Reported measurements

composition, source, linear thermal expansion coefficient [10⁻⁶/K]
Ir (273 to 2023 K), measured, 9
"NaClO3 (powder, 305 K)", measured, 38.22
"Bi2Sr2CaCu2O8 (along c, 293 K)", measured, 18
"BeAl2O4 (chrysoberyl, along a, 273 to 373 K)", measured, 6
Al (293 K), measured, 22.4
"Zn(CN)2 (Pn-3m, mean linear coefficient, 100 to 400 K)", measured, -16
La2Zr2O7 (293 to 1273 K), measured, 9.1
"Al2TiO5 (crystallographic average over axes, not macroscopic, 293 to 793 K)", measured, 9.2
"Al2O3 (ceramic, rhombohedral, 293 to 1270 K)", measured, 8
"AgGaTe2 (I-42d, powder, chalcopyrite, along c, 667 K)", measured, -14.86
"CoSi2 (Fm-3m, cubic)", measured, 9.5
"HfO2 (monoclinic, along c, 301 to 970 K)", measured, 10.8
"ZnO (constant term of fitted polynomial, slightly extrapolated to 0 °C, along a, 273 K)", measured, 6.05
Pt (8 K), measured, 0.048
"C (Fd-3m, diamond, 298 to 1073 K)", measured, 3.1
"CoO (cubic, 685 K)", measured, 12.6